Laboratory data

CaMgSi2O6 (diopside) was studied experimentally, and its unit cell equals a = 9.73 Å, b = 8.91 Å, c = 5.25 Å.
Ta2C (P-3m1, Mo2C type, pseudohexagonal) was studied experimentally, and its unit cell equals a = 3.104 Å, c = 4.941 Å.
Ca0.02Na0.01Fe5.46Mg1.47Mn0.06Si7.86Al0.01O21.96(OH)2.04 (powder, amosite (fibrous grunerite)) was studied experimentally, and its unit cell equals a = 9.548 Å, b = 18.34 Å, c = 5.335 Å.
As measured, Ca2Fe2O5 (orthorhombic) is found to have a unit cell of a = 5.598 Å, b = 14.769 Å, c = 5.425 Å.
Zr4Re2O (Fd-3m, eta (filled Ti2Ni type)) was studied experimentally, and its unit cell equals a = 12.35 Å.
CO2 (Pa-3, CO2 type) was studied experimentally, and its unit cell equals a = 5.56 Å.
Mg3.5H2(PO4)3 (triclinic) was studied experimentally, and its unit cell equals a = 6.438 Å, b = 7.856 Å, c = 9.438 Å.
Ba0.97Dy0.03Ti0.97Sc0.03O3 (ceramic, tetragonal) was studied experimentally, and its unit cell equals a = 4.008 Å, c = 4.022 Å.
As measured, AgInSnSe4 (tetragonal) is found to have a unit cell of a = 5.877 Å, c = 11.284 Å.
Nb (bcc) was studied experimentally, and its unit cell equals a = 3.295 Å.
As measured, NiCr2O4 (tetragonally distorted spinel) is found to have a unit cell of a = 8.248 Å, c = 8.454 Å.
As measured, Na2U2O7 is found to have a unit cell of a = 6.812 Å, b = 11.79 Å, c = 17.742 Å.
GdAl2 was studied experimentally, and its unit cell equals a = 7.9 Å.
Ca3SiO5 (M Ib (monoclinic), stabilised with 0.9% Al2O3, 0.5% Fe2O3, 0.6% MgO; orthohexagonal pseudo-cell) was studied experimentally, and its unit cell equals a = 12.254 Å, b = 7.054 Å, c = 24.982 Å.
As measured, Ba2K(PO3)5 is found to have a unit cell of a = 8.646 Å, b = 7.329 Å, c = 13.884 Å.
PoO2 (Fm-3m, fluorite type) was studied experimentally, and its unit cell equals a = 5.59 Å.